Laboratory data

composition & method & defect level below the conduction band [eV] \\
\hline
Ge (for Au) & experiment & 0.18 \\
C (Fd-3m, film, diamond, donor, conductivity activation energy above 500 K, P doping 3e18 cm-3, for P) & experiment & 0.56 \\
GaN (film, Mn to conduction band transition, for Mn) & experiment & 1.9 \\
InP (film, electron trap, DLTS activation energy, undoped n-type MOCVD layer, for donor-Fe complex) & experiment & 0.48 \\